Reported measurements

compound, source, Poisson's ratio
"Si ((111) face, in-plane ratio of (111) plane, from elastic compliances)", lab-measured, 0.262